Os (standard enthalpy of atomization) by measurement -> cohesive energy 787 kJ/mol